Experimental results

composition & method & reflectance [%] \\
\hline
FeAsS (P21/c, at 700 nm, arsenopyrite, R1, polarised, polished section) & experiment & 51 \\
RhAs (Pnma, at 640 nm, cherepanovite, R2, higher of two polarisation values) & experiment & 47.4 \\